Laboratory data

By experiment, one obtains for ZnSe (with ZnS0.19Se0.81) a size of the conduction band offset of 4 meV.
Measurements on GaAs (film, lattice-matched, from well depth fitted to low-temperature absorption spectrum, with Ga0.5In0.5P, Ga0.5In0.5P's edge is higher) yield a size of the conduction band offset of 221 meV.
By experiment, one obtains for Ga0.31In0.69As (film, strained 70 A wells in InP-barrier superlattice, corrected from activation energy, with InP, InP's edge is higher) a size of the conduction band offset of 315 meV.
By experiment, one obtains for Ga0.47In0.53As (approximate, quantum well and barrier layers, with Al0.48In0.52As, Al0.48In0.52As's edge is higher) a size of the conduction band offset of 520 meV.
By experiment, one obtains for In0.69Ga0.31As (strained multi-quantum well, with InP, InP's edge is higher) a size of the conduction band offset of 315 meV.
Measurements on Al0.2In0.8P (film, strained multiple quantum well, with InP) yield a size of the conduction band offset of 337 meV.